[experimental] K3CoF6 (high spin, for Co): effective paramagnetic moment = 5.53 μB